Laboratory data

Experiments find that GaP (under its own vapour pressure, 32 atm) has a melting point of 1730 K.
Experiments find that H2Se (cubic) has a melting point of 207.43 K.
Experiment gives PdLi2P2O7 a melting point of 1153 K.
Experiments find that Zr (β (bcc)) has a melting point of 2128 K.